[measured] ZnS (sphalerite): Poisson's ratio = 0.35
[measured] Cu (polycrystal, electrolytic tough pitch C11000, 298 K): Poisson's ratio = 0.33
[measured] Ge: Poisson's ratio = 0.279
[measured] Au (300 K): Poisson's ratio = 0.426
[measured] NH4Al(SO4)2(H2O)12 (Hill average of single-crystal constants, 298 K): Poisson's ratio = 0.288
[measured] Gd: Poisson's ratio = 0.254
[measured] SiO2 (P3221, α-quartz, isotropic aggregate average from single-crystal elastic constants, 298 K): Poisson's ratio = 0.078
[measured] Ge15Se85 (amorphous, 293 K): Poisson's ratio = 0.295
[measured] CaF2 (powder, isotropic compact, extrapolated from high pressure to full density): Poisson's ratio = 0.26
[measured] LiF (Fm-3m, rock salt, adiabatic, Hill average from single-crystal constants, 297 K): Poisson's ratio = 0.226
[measured] Hf: Poisson's ratio = 0.3
[measured] SiO2 (amorphous, film, ion-beam sputtered, as deposited): Poisson's ratio = 0.15
[measured] CaF2 (adiabatic, Hill average of single-crystal elastic constants, 298 K): Poisson's ratio = 0.283
[measured] SiO2 (amorphous, fused silica, flame hydrolysis (wet), Type III): Poisson's ratio = 0.17
[measured] KPb2Nb5O15 (orthorhombic, Hill average of single-crystal constants, adiabatic, 298 K): Poisson's ratio = 0.259
[measured] CsAl(SO4)2(H2O)12 (cubic, Hill average of single-crystal constants, 298 K): Poisson's ratio = 0.325
[measured] Co (polycrystal, hcp): Poisson's ratio = 0.311
[measured] Al (approximate value): Poisson's ratio = 0.33
[measured] Cu (polycrystal): Poisson's ratio = 0.348
[measured] Cu (commercially pure, approximate): Poisson's ratio = 0.33
[measured] Al2O3 (ceramic, hot-pressed): Poisson's ratio = 0.27
[measured] W (polycrystal, typical value, isotropic, 298 K): Poisson's ratio = 0.27
[measured] TiB2 (ceramic, ceramic of density 4.452 g/cm3): Poisson's ratio = 0.1
[measured] Fe (approximate typical value): Poisson's ratio = 0.27
[measured] Ti2AlN (211 MAX phase): Poisson's ratio = 0.18
[measured] H2O (ice, typical value): Poisson's ratio = 0.36
[measured] MgO (-S12/S11 from single-crystal elastic constants, along [100], 298 K): Poisson's ratio = 0.23
[measured] Pt60Ni15P25 (amorphous, 298 K): Poisson's ratio = 0.42
[measured] Hg2Cl2 (tetragonal, isotropic Hill average from single-crystal elastic constants, 298 K): Poisson's ratio = 0.351
[measured] Al (polycrystal, 873 K): Poisson's ratio = 0.38
[measured] Cu (annealed, 373 K): Poisson's ratio = 0.346
[measured] Sn: Poisson's ratio = 0.36